Laboratory data

Researchers measured LiCl (3s, for Cl) and found that its core-level binding energy is 16.6 eV.
When Tb (4d, spin-orbit pair not separated, for Tb) is measured, the core-level binding energy is 150.5 eV.
When Fe2O3 (1s, C 1s = 285.0 eV reference, for O) is measured, the core-level binding energy is 529.7 eV.
When Y (2p1/2, for Y) is measured, the core-level binding energy is 2153.5 eV.
Researchers measured Co2O3 (O 1s, relative to Fermi level, for O) and found that its core-level binding energy is 529.9 eV.
When La (3d5/2, for La) is measured, the core-level binding energy is 836 eV.
Researchers measured LiNi0.5Mn1.5O4 (powder, ordered spinel, 2p3/2, Mn4+ component, made at 700 C, for Mn) and found that its core-level binding energy is 643.2 eV.
When BeO (1s, for Be) is measured, the core-level binding energy is 113.7 eV.